Values from experiment

| formula | extinction coefficient, experimental |
|---|---|
| Ta (at 632.8 nm) | 2.1 |